compound	magnetic order (measured)
MnSn2 (4.2 K)	antiferromagnetic